[experimental] CaAl12O19 (at 589 nm, along c): refractive index = 1.78
[experimental] CdS (P63mc, at 589 nm, wurtzite, 293 K): refractive index = 2.506
[experimental] Gd2(MoO4)3 (at 457.9 nm, along c): refractive index = 1.9342
[experimental] Cs2CuCl4 (at 589 nm, greatest principal value): refractive index = 1.678
[experimental] Na8Al6Si6O24SO4 (at 589 nm, nosean): refractive index = 1.495
[experimental] NH4Br (at 589.3 nm, solid, 300 K): refractive index = 1.711
[experimental] NaAlSi3O8 (at 589 nm, albite, low-temperature, greatest principal value): refractive index = 1.5388
[experimental] KCl (Fm-3m, at 410.185 nm, rock-salt): refractive index = 1.5091